Measured properties

formula	density (experimental) [g/cm³]
AlMnGe (tetragonal)	5.65
Ba8Sn4S15 (orthorhombic)	4.403
Na2Ca2Si3O9 (R-3m, combeite)	2.844
ZnGa2S4 (defect chalcopyrite, structure assignment marked uncertain)	3.8
AlN (ceramic, purity > 97%)	3.3
Pt0.678Rh0.322	18.75
PbTiS3 (tetragonal, experimental density)	5.6
Cu7SiS5I (cubic, calculated from X-ray cell)	5.13
SrZrCl6 (298 K)	3.05
CaAl2Si3O10(H2O)3 (Cc, scolecite, from X-ray cell)	2.273
Ti (α cph)	4.51
Ca3Cr2Si3O12 (Ia-3d, uvarovite garnet, X-ray density from cell)	3.848